[measured] Te (hexagonal, along c, 300 K): thermal conductivity = 3.9 W/(m K)